Q: What unit cell has been measured for Au6Hg5 (P63/mcm, aurihydrargyrumite)?
A: a = 6.996 Å, c = 10.154 Å.

Q: What unit cell has been measured for ThTi2O6 (synthetic, calcined hydroxides)?
A: a = 9.81 Å, b = 3.8 Å, c = 7.03 Å.

Task: give the experimental result for NaAuCl4(H2O)2 (orthorhombic).
Answer: unit cell a = 12.818 Å, b = 7.067 Å, c = 8.993 Å

Q: What unit cell has been measured for CoSn1.5Te1.5 (skutterudite, pseudocubic cell)?
A: a = 9.128 Å.

Task: give the experimental result for Ba0.67Ru2.66Cr1.34O8 (hollandite, tetragonal).
Answer: unit cell a = 9.861 Å, c = 3.017 Å

Q: What unit cell has been measured for Rb4Cu16I7.2Cl12.8 (300 K)?
A: a = 10.013 Å.

Q: What unit cell has been measured for SrBr2(H2O)?
A: a = 11.39 Å, b = 4.28 Å, c = 9.19 Å.

Task: give the experimental result for Tl2Ba2CaCu2O8 (2212, tetragonal).
Answer: unit cell a = 3.8 Å, c = 29.4 Å